Measured properties

Li2SO4 (specific gravity relative to water) | measured | density 2.2 g/cm³